Experimental results

Researchers measured Sn2P2S6 (monoclinic, second modification) and found that its unit cell is c = 11.313 Å. Researchers measured S4N4(AlCl4)2 and found that its unit cell is a = 6.908 Å, b = 16.117 Å, c = 9.005 Å. When U(SiO4)0.4(OH)2.4 (I41/amd, coffinite, zircon type) is measured, the unit cell is a = 6.995 Å, c = 6.263 Å. When Pu2O3 (P-3m1, A-type rare earth oxide) is measured, the unit cell is a = 3.84 Å, c = 5.957 Å. When SrZrO3 (Pm-3m, cubic perovskite, 1420 K) is measured, the unit cell is a = 4.157 Å. Researchers measured CrS (monoclinic) and found that its unit cell is a = 3.826 Å, b = 5.913 Å, c = 6.089 Å. When PuOBr (P4/nmm, PbFCl type) is measured, the unit cell is a = 4.01 Å, c = 7.56 Å. Researchers measured Te (α, 298 K) and found that its unit cell is a = 4.456 Å, c = 5.927 Å. Researchers measured PuI3 (PuBr3 type) and found that its unit cell is c = 9.92 Å. When BaMnO4 is measured, the unit cell is a = 9.065 Å, b = 5.472 Å, c = 7.304 Å. When ZrB2 (hexagonal) is measured, the unit cell is a = 3.2 Å, c = 3.5 Å. Researchers measured SmCo5H2.5 and found that its unit cell is a = 8.752 Å, b = 5.244 Å, c = 8.056 Å. When CdYb2Se4 (Fd-3m, spinel) is measured, the unit cell is a = 11.54 Å. Researchers measured Mg3NF3 (Pm-3m, powder, cubic) and found that its unit cell is a = 4.216 Å. Researchers measured CdSe (α, hexagonal) and found that its unit cell is a = 4.309 Å, c = 7.021 Å. When SiO2 (coesite, B2/b setting, unique axis c) is measured, the unit cell is a = 7.17 Å, b = 7.17 Å, c = 12.38 Å.